MgBi₂O₆
Bandgap: 1.8 eV

magnesium dititanate (MgTi₂O₅)
Bandgap: 3.6 eV